Experimental results

- Na2Fe(CN)5(NO)(H2O)2 (for Fe, 298 K): quadrupole splitting (measured) 1.73 mm/s
- Fe4(OH)8Cl (green rust one, GR1(Cl), Fe(II) site D2; interlayer water omitted from formula, for Fe, 78 K): quadrupole splitting (measured) 2.55 mm/s
- K2FeC60 (second signal, Fe3+-like, assumed composition, Fe3+ starting salt, for Fe): quadrupole splitting (measured) 0.86 mm/s
- Fe3O4 (powder, magnetite, spinel, A site, magnetic sextet, prepared from ferrous sulfate, for Fe): quadrupole splitting (measured) 0.02 mm/s
- Sr0.7Nd0.3Fe10.7Co0.3O19 (P63/mmc, powder, magnetoplumbite, 12k site, nominal Fe-deficient composition, for Fe, 298 K): quadrupole splitting (measured) 0.39 mm/s
- K3Fe(CN)5NH3 (for Fe, 77 K): quadrupole splitting (measured) 0.65 mm/s
- Fe2O3 (α, for Fe, 300 K): quadrupole splitting (measured) 0.23 mm/s
- FeOOH (β, first of two components, for Fe, 80 K): quadrupole splitting (measured) 0.12 mm/s
- Fe9(PO4)O8 (Fe(4) octahedral Fe(II), second doublet, fit model I, for Fe, 292 K): quadrupole splitting (measured) 1.46 mm/s
- FeS2 (pyrite, natural mineral in waste coal, 0-1 mm fraction, for Fe): quadrupole splitting (measured) 0.6 mm/s
- Na0.26Ca0.74Al1.74Si2.26O8 (plagioclase, trace Fe2+ at Ca sites, natural sample, for Fe, 77 K): quadrupole splitting (measured) 2.78 mm/s
- Fe2Nb (P63/mmc, C14, for Fe, 298 K): quadrupole splitting (measured) 0.33 mm/s
- SnF4 (for Sn, 77 K): quadrupole splitting (measured) 1.8 mm/s
- Ca0.8Na0.2Mg0.8Fe0.2Si2O6 (pyroxene, Fe3+ at M1 site, for Fe, 298 K): quadrupole splitting (measured) 0.59 mm/s
- CoFeF5(H2O)2 (powder, inverse weberite, Fe3+ site, paramagnetic range, for Fe): quadrupole splitting (measured) 0.63 mm/s
- TeI4 (for Te, 80 K): quadrupole splitting (measured) 3 mm/s
- Sr0.7Nd0.3Fe9.7Co0.3O19 (P63/mmc, powder, magnetoplumbite, 2b site, nominal Fe-deficient composition, for Fe, 298 K): quadrupole splitting (measured) 2.21 mm/s
- YBa2Cu2.95Fe0.05O7 (component D-2 (Cu1 site); slow-cooled in air from 1193 K, oxygen content 7-x, for Fe, 298 K): quadrupole splitting (measured) 1.22 mm/s
- EuBa2Fe0.03Cu2.97O7 (powder, doublet A, gamma ray perpendicular to aligned c axis, for Fe, 77 K): quadrupole splitting (measured) 2.01 mm/s
- Ho13.5Fe44.5B42 (for Fe, 4.2 K): quadrupole splitting (measured) 0.54 mm/s
- ZnFeF5(H2O)7 (Fe3+ in FeF5(OH2) octahedra, for Fe, 76 K): quadrupole splitting (measured) 0.646 mm/s
- Fe(OH)2 (dispersed on carbon electrode at -1.2 V, in 4 M KOH, for Fe): quadrupole splitting (measured) 2.9 mm/s
- Fe2(MoO4)3 (for Fe, 298 K): quadrupole splitting (measured) 0.25 mm/s
- Ca2Fe5Si8O22(OH)2 (ferroactinolite, Fe2+ at M1 and M3 sites, for Fe, 298 K): quadrupole splitting (measured) 2.81 mm/s
- FeWO4 (P2/c, wolframite, for Fe, 77 K): quadrupole splitting (measured) 1.85 mm/s
- KAu(CN)4 (for Au, 4.2 K): quadrupole splitting (measured) 6.93 mm/s
- Ce(Co0.98Fe0.02)Ge3 (polycrystal, paramagnetic state, above 20 K, for Fe): quadrupole splitting (measured) 0.39 mm/s
- FeS2 (Pa-3, powder, pyrite, mineral in coal, gamma-irradiated 284 Gy, for Fe, 90 K): quadrupole splitting (measured) 0.62 mm/s
- Mg2Ca0.5Fe0.5Al1.5Cr0.5Si3O12 (Ia-3d, garnet, eightfold Fe2+, for Fe, 298 K): quadrupole splitting (measured) 3.56 mm/s
- DyCo2.5Fe1.5B (2c site, for Fe, 85 K): quadrupole splitting (measured) 1.07 mm/s
- Fe3.15Ni17.85Sn2B6 (polycrystal, τ, site IV, for Fe, 300 K): quadrupole splitting (measured) 1.15 mm/s
- SrFe12O19 (4f1 site, for Fe, 300 K): quadrupole splitting (measured) 0.3 mm/s